Reported measurements

compound, source, reflectance [%]
"Al (film, at 578 nm, evaporated)", experimental, 90
"Cu12Sb4S13 (at 546 nm, tetrahedrite)", experimental, 32